Experimental results

According to lab measurements, CaC2 has a density of 2.27 g/cm³.

According to lab measurements, CaB6 (288 K) has a density of 2.43 g/cm³.

In the laboratory, CsCdGdSe3 (orthorhombic, X-ray density, 153 K) shows a density of 5.621 g/cm³.

According to lab measurements, Fe3O4 (Fd-3m, magnetite, spinel, given as specific gravity) has a density of 5.14 g/cm³.

In the laboratory, B (given as specific gravity) shows a density of 2.32 g/cm³.

In the laboratory, Co70Si15B10Fe5 (amorphous, as-quenched metallic glass, 298 K) shows a density of 7.76 g/cm³.

In the laboratory, SrHAsO4(H2O) (orthorhombic, 288 K) shows a density of 3.606 g/cm³.

In the laboratory, Al (99.5% pure) shows a density of 2.7 g/cm³.